Reported measurements

Li (bcc) by measurement -> cohesive energy 36.4 kcal/mol
Y (enthalpy of atomization at 298 K, 298 K) by measurement -> cohesive energy 101.5 kcal/mol
Li (Im-3m, bcc, heat of atomization at 0 K, 0 K) by measurement -> cohesive energy 38.44 kcal/mol
Bi (enthalpy of atomization at 298.15 K, 298 K) by measurement -> cohesive energy 49.5 kcal/mol